Experiment gives NiCr2O4 (polycrystal, for Cr, 1223 to 1673 K) a diffusion prefactor D0 of 0.74 cm²/s.
Experiments find that Ge (for As) has a diffusion prefactor D0 of 6 cm²/s.